## Ti3Se4 (Cr3Se4 type)
Lab-measured results
unit cell: c = 12.01 Å

## Sr2HoCe2Cu3O10 (powder, Cu-based 1232, tetragonal, oxygen content 10+z, z undetermined; minor impurity phases present)
Lab-measured results
unit cell: a = 3.82 Å, c = 17.22 Å

## Cu3SmS3 (monoclinic)
Lab-measured results
unit cell: a = 6.55 Å, b = 7.22 Å, c = 7 Å

## TiB (phase in Ti-TiB composite sintered at 1100 C, 5% B precursor)
Lab-measured results
unit cell: a = 4.56 Å, b = 6.12 Å, c = 3.05 Å

## Ca4Er6Si6O24(OH)2 (apatite, hydrothermally synthesized)
Lab-measured results
unit cell: a = 9.38 Å, c = 6.78 Å

## Cu2HgSnSe4 (I-42m, stannite, 300 K)
Lab-measured results
unit cell: a = 5.82 Å, c = 11.48 Å

## GaN
Lab-measured results
unit cell: a = 3.19 Å

## Tm6V4W2O21 (Fd-3m, cubic)
Lab-measured results
unit cell: a = 10.12 Å

## CuAlS2 (I-42d, chalcopyrite)
Lab-measured results
unit cell: a = 5.33 Å, c = 10.44 Å

## Ta2B (tetragonal)
Lab-measured results
unit cell: c = 4.87 Å

## MoO3 (orthorhombic)
Lab-measured results
unit cell: a = 3.96 Å, b = 13.86 Å, c = 3.7 Å

## PbCl2 (cotunnite)
Lab-measured results
unit cell: a = 7.62 Å, b = 9.05 Å, c = 4.54 Å

## CrNbN (Z phase, tetragonal)
Lab-measured results
unit cell: c = 7.39 Å

## Ca2Sb (tetragonal)
Lab-measured results
unit cell: a = 4.69 Å, c = 16.39 Å

## K2Zr(PO4)2 (P-3)
Lab-measured results
unit cell: a = 5.18 Å, c = 9.01 Å

## Bi4(Ti0.95Mn0.05)3O12 (ceramic, orthorhombic)
Lab-measured results
unit cell: a = 5.44 Å, b = 5.41 Å, c = 32.8 Å